NiFe2O4 (polycrystal, adiabatic, 298 K) | experimental | bulk modulus 187.7 GPa
Zn (0 K) | experimental | bulk modulus 66.1 GPa
Pt (isothermal, reduced from shock-wave data, 300 K) | experimental | bulk modulus 276.4 GPa
SiC | experimental | bulk modulus 221 GPa